Measured properties

Task: give the experimental result for ZrO2 (tetragonal, face-centred (fluorite-like) cell).
Answer: unit cell a = 5.07 Å, c = 5.16 Å

Task: give the experimental result for NiTe2 (P-3m1, cadmium iodide, 357 K).
Answer: unit cell a = 3.87 Å, c = 5.31 Å

Q: What unit cell has been measured for SiO2 (SSZ-24 (AFI zeolite), all-silica, calcined (template removed))?
A: a = 13.64 Å, c = 8.31 Å.

Q: What unit cell has been measured for CoFe2O4 (film, inverse spinel, out-of-plane, strained epitaxial film on (110) MgO, along [110])?
A: a = 8.33 Å.